When Na (bcc) is measured, the resistivity is 4.59 μΩ cm.

Researchers measured Pd2Si (P-62m, Fe2P type, along c, 298 K) and found that its resistivity is 13.7 μΩ cm.